[experimental] Fe0.95Cu0.05NbO4 (P2/c, monoclinic, Ag, highest Raman-active mode): highest zone-centre phonon = 821 cm⁻¹
[experimental] HfS3 (Ag mode, 298 K): highest zone-centre phonon = 524 cm⁻¹
[experimental] MnWO4 (P2/c, wolframite, highest Raman-active mode (Ag); infrared modes not listed): highest zone-centre phonon = 885 cm⁻¹
[experimental] Fe0.85Cu0.15NbO4 (P2/c, monoclinic, Ag, highest Raman-active mode): highest zone-centre phonon = 823 cm⁻¹
[experimental] ZnS (P63mc, wurtzite, E1 and A1 LO): highest zone-centre phonon = 352 cm⁻¹
[experimental] BaTiO3 (P4mm, ceramic, tetragonal perovskite, A1(LO), E(LO) band): highest zone-centre phonon = 717 cm⁻¹
[experimental] KAuI4: highest zone-centre phonon = 192 cm⁻¹
[experimental] CuGaS2 (I-42d, chalcopyrite, B2 LO mode): highest zone-centre phonon = 402 cm⁻¹
[experimental] ZrSe3 (P21/m, ZrSe3 type, Ag mode, Se-Se pair stretch): highest zone-centre phonon = 302 cm⁻¹
[experimental] YTaO4 (powder, M' (modified monoclinic), Raman-active modes only): highest zone-centre phonon = 818 cm⁻¹
[experimental] Si (Fd-3m, diamond, 298 K): highest zone-centre phonon = 520 cm⁻¹
[experimental] PdRhO2 (R-3m, delafossite, A1g, highest of Raman-active modes only): highest zone-centre phonon = 664 cm⁻¹
[experimental] InN (P63mc, wurtzite, E1(LO)): highest zone-centre phonon = 592 cm⁻¹
[experimental] OsO2 (P42/mnm, rutile, B2g, highest of Raman-active modes only): highest zone-centre phonon = 727 cm⁻¹
[experimental] SrTiO3 (cubic, LO mode, 297 K): highest zone-centre phonon = 823 cm⁻¹
[experimental] CdSiP2 (I-42d, LO component, Γ5 symmetry, 298 K): highest zone-centre phonon = 512 cm⁻¹